By experiment, one obtains for MnI2 (hexagonal) a unit cell of a = 4.168 Å, c = 6.834 Å.

Measurements on Ni2MnGa (Fm-3m, L2_1, read from a figure, depends on cooling time, 293 K) yield a unit cell of a = 5.827 Å.

Measurements on NdCu3Ru4O12 (Im-3, perovskite-type) yield a unit cell of a = 7.455 Å.

By experiment, one obtains for U5Ge3 (P63/mcm, Mn5Si3 type) a unit cell of a = 8.56 Å, c = 5.8 Å.

By experiment, one obtains for La2Se3 (I-43d, Th3P4 type) a unit cell of a = 9.045 Å.

Measurements on Ga (A11) yield a unit cell of a = 4.524 Å, b = 7.662 Å, c = 4.519 Å.

Measurements on UP0.70Se0.30 yield a unit cell of a = 5.633 Å.

Measurements on Ti (α, hcp) yield a unit cell of a = 2.95 Å, c = 4.683 Å.

Measurements on SbSeI (SbSI type) yield a unit cell of a = 8.65 Å, b = 4.12 Å, c = 10.38 Å.

Measurements on Ce2Te3 (I-43d, Th3P4 type) yield a unit cell of a = 9.53 Å.

By experiment, one obtains for In2Se3 (R-3m, β, rhombohedral layered) a unit cell of a = 4.05 Å.

Measurements on Na5Ho9F32 (orthorhombic) yield a unit cell of a = 5.525 Å, b = 39.07 Å, c = 7.814 Å.

By experiment, one obtains for Tl1.7Ba2Ca1.06Cu2.32O8 (I4/mmm, tetragonal Tl-2212) a unit cell of a = 3.857 Å, c = 29.39 Å.

By experiment, one obtains for TiCu (P4/nmm, B11) a unit cell of a = 3.108 Å.

Measurements on Pu2Co (P-62m, Fe2P (C22) type, Pu-rich limit) yield a unit cell of a = 7.902 Å, c = 3.549 Å.

Measurements on Sr0.85La0.1TiO3 (Pm-3m, powder, perovskite, pseudocubic cell, octahedral tilting ignored) yield a unit cell of a = 3.901 Å.

Measurements on NH4SH (P4/nmm, PH4I type (B10)) yield a unit cell of a = 6.01 Å, c = 4.01 Å.

By experiment, one obtains for SrIrO3 (powder, orthorhombic perovskite, 298 K) a unit cell of a = 5.601 Å, b = 5.571 Å, c = 7.896 Å.

Measurements on PbTe3Cl2 (radhakrishnaite) yield a unit cell of a = 5.71 Å, c = 3.77 Å.

By experiment, one obtains for WC (Fm-3m, β, B1 (rock-salt), single-phase cubic) a unit cell of a = 4.252 Å.

Measurements on HoCo0.48Ge2 (CeNiSi2 type) yield a unit cell of a = 4.094 Å, b = 15.95 Å, c = 4.009 Å.

By experiment, one obtains for Co3Sn2 (P63/mmc, Ni2In type, high-temperature form) a unit cell of a = 4.111 Å, c = 5.179 Å.

Measurements on YFe10CrV (I4/mmm, ThMn12 type) yield a unit cell of a = 8.473 Å, c = 4.758 Å.

By experiment, one obtains for Hg5O4Cl2 (pinchite) a unit cell of a = 11.6 Å, b = 6.07 Å, c = 11.7 Å.